Reported measurements

compound & method & saturation moment per atom [μB] \\
\hline
DyAl2 (Fd-3m, C15) & experiment & 3.03 \\